Reported measurements

[measured] Li6PS5I (F-43m, cubic): unit cell = a = 10.15 Å
[measured] Fe(UO2)2(AsO4)2(H2O)8 (P4/nmm, meta-kahlerite): unit cell = a = 7.16 Å, c = 8.62 Å
[measured] Zr91Sc16Y2O209 (t' (tetragonal), face-centred pseudo-cubic cell): unit cell = a = 5.09 Å, c = 5.13 Å
[measured] KBF4 (orthorhombic): unit cell = a = 7.03 Å, b = 8.67 Å, c = 5.5 Å
[measured] PtF6 (cubic, high-temperature form): unit cell = a = 6.21 Å
[measured] Na2ZnSn2S6 (orthorhombic): unit cell = a = 12.95 Å
[measured] NH4HgCl3 (E2_5 type): unit cell = a = 4.2 Å, c = 7.96 Å
[measured] Mg2SnO4 (spinel): unit cell = a = 8.6 Å
[measured] ZnAl2O4 (Fd-3m, spinel, 298 K): unit cell = a = 8.09 Å
[measured] Mg2Al3 (Fd-3m, β, 673 K): unit cell = a = 28.49 Å
[measured] Ni6BSi2 (P-62m, Fe2P type): unit cell = a = 6.11 Å, c = 2.9 Å
[measured] YBa4Cu3O9 (tetragonal; oxygen-deficient O(9-x)): unit cell = a = 8.07 Å, c = 4.03 Å
[measured] Cd4SiS6 (monoclinic): unit cell = a = 12.33 Å, b = 7.05 Å, c = 12.36 Å
[measured] InNi3 (P63/mmc, Ni3Sn type): unit cell = a = 5.32 Å, c = 4.24 Å
[measured] TiO2 (brookite): unit cell = a = 5.46 Å, b = 9.18 Å, c = 5.14 Å
[measured] Mn3Ge (tetragonal): unit cell = a = 3.81 Å, c = 7.26 Å